Reported measurements

| formula | resistivity [μΩ cm], measured |
|---|---|
| Fe (ingot iron) | 9 |
| ZrC (before irradiation) | 43 |
| Nb2SnC (300 K) | 58 |
| Yb (273 K) | 30 |
| Co (polycrystal, annealed, 99.9% Co, 293 K) | 6.24 |
| Cu (423 K) | 2.56 |
| Sc | 56.5 |
| TiC (ceramic) | 62.5 |
| Mo | 5.41 |
| Nb (polycrystal, 1473.2 K) | 59 |
| Rh (273 K) | 4.35 |
| Pt (200 K) | 6.92 |